Reported measurements

NaCl (Fm-3m, rock salt, torsion about the axis, along [100]) | measured | shear modulus 12.7 GPa
UO2 (Fm-3m, fluorite, Hill average of measured single-crystal constants, 296 K) | measured | shear modulus 83.41 GPa
Co74Fe6B20 (amorphous) | measured | shear modulus 68 GPa
Sm0.20Y0.80S (Fm-3m, NaCl type, along [110]) | measured | shear modulus 45.4 GPa
Al2SiO5 (sillimanite, isotropic aggregate value, 298 K) | measured | shear modulus 91.5 GPa
SiC (ceramic, hexagonal (α), high purity, hot-pressed powder, 293 K) | measured | shear modulus 192 GPa
Ag (Fm-3m, fcc) | measured | shear modulus 28 GPa
NaF (Fm-3m, rocksalt) | measured | shear modulus 31 GPa
Ru (0 K) | measured | shear modulus 191.2 GPa
Ta (annealed) | measured | shear modulus 69 GPa
Al67Ti25Cr8 (Pm-3m, L1_2) | measured | shear modulus 75 GPa
SiC (ceramic) | measured | shear modulus 158 GPa